Laboratory data

[experimental] (NH4)2SO4: elastic constant C12 = 14.1 GPa
[experimental] BN (P63/mmc, hexagonal, pyrolytic): elastic constant C12 = 150 GPa
[experimental] LiH (adiabatic, 7Li isotope, 298 K): elastic constant C12 = 14.9 GPa
[experimental] K (extrapolated to 0 K, 0 K): elastic constant C12 = 3.41 GPa
[experimental] Co2SiO4 (olivine, 298 K): elastic constant C12 = 102 GPa
[experimental] CaO: elastic constant C12 = 60 GPa
[experimental] V2O3 (high-temperature metallic phase, 298 K): elastic constant C12 = 71.5 GPa
[experimental] V2O3 (273 K): elastic constant C12 = 67 GPa
[experimental] Na (300 K): elastic constant C12 = 6.2 GPa
[experimental] Pb0.965Tl0.035 (296 K): elastic constant C12 = 41.9 GPa
[experimental] S (α): elastic constant C12 = 2.99 GPa
[experimental] Si (Fd-3m, diamond, 888 K): elastic constant C12 = 60.5 GPa
[experimental] NiAl (Pm-3m, B2): elastic constant C12 = 143.2 GPa
[experimental] Co2SiO4 (400 K): elastic constant C12 = 99.8 GPa
[experimental] U (α-U): elastic constant C12 = 46 GPa
[experimental] GaSb (F-43m, zincblende, 298 K): elastic constant C12 = 40.26 GPa
[experimental] KCr(SO4)2(H2O)12 (298 K): elastic constant C12 = 9.3 GPa
[experimental] BaTiO3 (cubic): elastic constant C12 = 140 GPa
[experimental] NH4Br (solid, 240 K): elastic constant C12 = 6.67 GPa
[experimental] Na2Al2Si3O10(H2O)2 (natrolite, 298 K): elastic constant C12 = 29.6 GPa
[experimental] Sr(NO3)2 (293 K): elastic constant C12 = 29.21 GPa
[experimental] Hf (P63/mmc, hcp, contains 4.1 mass% Zr, 73 K): elastic constant C12 = 74.7 GPa
[experimental] GaAs (adiabatic, 298 K): elastic constant C12 = 53.8 GPa
[experimental] LiF (adiabatic, 298 K): elastic constant C12 = 47.7 GPa
[experimental] ZnO (hexagonal, 298 K): elastic constant C12 = 121.1 GPa
[experimental] CaO (150 K): elastic constant C12 = 63 GPa
[experimental] Ag (Fm-3m, fcc, 298 K): elastic constant C12 = 90.7 GPa
[experimental] LiNbO3 (constant electric field): elastic constant C12 = 57.3 GPa
[experimental] Na0.396K0.005Mg0.537Ca0.550Fe0.072Cr0.022Ti0.007Mn0.001Al0.433Si1.971O6 (omphacite, hydrous, ~710 ppm water, 298 K): elastic constant C12 = 85 GPa
[experimental] CoO (425 K): elastic constant C12 = 180 GPa
[experimental] CeIrIn5 (tetragonal, 295 K): elastic constant C12 = 41.3 GPa
[experimental] SrF2 (cubic, 298 K): elastic constant C12 = 45 GPa